Laboratory data

| composition | unit cell, measured |
|---|---|
| LaOHCO3 (orthorhombic) | a = 21.891 Å, b = 12.639 Å, c = 10.047 Å |
| Ti(Fe0.75Cr0.15Ni0.1)2 (P63/mmc, polycrystal, MgZn2 type, as-cast arc-melted alloy) | a = 4.78 Å, c = 7.8 Å |
| Al8FeMg3Si (E9b) | a = 6.62 Å, c = 7.92 Å |
| Li2BeF4 (orthorhombic) | a = 10.08 Å, b = 12.45 Å, c = 4.92 Å |